Reported measurements

## GaAs (acceptor, extrapolated to 0 K, for Cr)
Experimental results
defect level below the conduction band: 0.81 eV

## Si (acceptor, emission activation energy, T^2 prefactor, field 1e4 V/cm, for Co)
Experimental results
defect level below the conduction band: 0.53 eV

## Si ((111) face, interface defect, acceptor transition (0/-), peak of interface-state distribution, for Pb center (trivalent Si dangling bond at Si-SiO2 interface))
Experimental results
defect level below the conduction band: 0.25 eV

## Si (P, As or Sb paired with vacancy, heavily doped n-type, for donor-vacancy complex (E centre))
Experimental results
defect level below the conduction band: 0.43 eV

## Si (donor, thermal ionization energy, for Bi)
Experimental results
defect level below the conduction band: 0.069 eV

## In0.53Ga0.47As (film, electron trap, apparent thermal activation energy, for Rh)
Experimental results
defect level below the conduction band: 0.38 eV

## Si (donor, formed by heating at 300 to 500 C, for O)
Experimental results
defect level below the conduction band: 0.09 eV

## ZnS (donor, Cl on S site, for Cl)
Experimental results
defect level below the conduction band: 0.1 eV